Reported measurements

Q: What stacking-fault energy has been measured for Ni76.0Al24.0 (Pm-3m, L1_2, complex intrinsic stacking fault (CISF))?
A: 0.21 J/m².

Task: give the experimental result for Zn (intrinsic).
Answer: stacking-fault energy 0.14 J/m²

Task: give the experimental result for Pb.
Answer: stacking-fault energy 0.025 J/m²

Q: What stacking-fault energy has been measured for Ag0.99Sn0.01 (intrinsic fault, 298 K)?
A: 0.02 J/m².